Measured properties

## CsMnCl3(H2O)2
Experimental results
Néel temperature: 4.88 K

## CeZn
Experimental results
Néel temperature: 30 K